According to lab measurements, HfB2 (hot hardness, 296 K) has a not stated hardness of 27 GPa.